Experimental results

composition	diffusion prefactor D0 (measured) [cm²/s]
Mg2SiO4 (for Si, 1573 to 1973 K)	1.5e-06
Ge (for Ge, 822 to 1164 K)	24.8
Bi2O3 (polycrystal, for Bi, 983 to 1053 K)	0.45
Fe (for Pt, 1233 to 1533 K)	2.7
Zr (β, chemical diffusion, solid solution range, for O, 1273 to 1573 K)	0.0263
Ge (donor dopant, for As)	3
Fe0.9848Mn0.0152 (polycrystal, for Nb, 1354 to 1474 K)	0.66
Cr0.236Ni0.764 (polycrystal, for Cr, 1223 to 1473 K)	6.1
Cu (for Cr, 999 to 1338 K)	0.34
Si (amorphous, film, hydrogenated a-Si:H, about 20 at% H, from evolution onset versus heating rate, for H, 931 to 977 K)	150000
Ge (for Li, 423 to 1173 K)	0.0013
Mo (Im-3m, bcc, for C)	0.034
U (beta, for U, 963 to 1023 K)	0.014
Ti (β, low-temperature term of two-exponential fit, for Cr, 1220 to 1900 K)	0.0074
Ni51.8Al48.2 (Pm-3m, B2, for Ni, 1050 to 1500 K)	0.48
GaAs (2e+18 carriers per cm³, n-type, with Q = 1.9 eV, for Sn)	9.43e-08
Fe (from 700 C to Curie temperature, for Ag)	230
Co0.806Ni0.194 (polycrystal, contains 0.1-0.2% Mg, for Ni, 1433 to 1683 K)	1.89
Al2O3 (R-3c, α-alumina structure, intrinsic, for O)	1900
InSb (self-diffusion, for Sb)	3.1e+13
CdTe (Te-saturated (minimum Cd pressure), undoped, for Cd, 783 to 1193 K)	15.8
Fe (Fm-3m, polycrystal, γ, for P, 1553 to 1623 K)	28.3
Si (low dopant concentration, for Ga)	60
Cu (protium, absence of trapping, for H)	0.01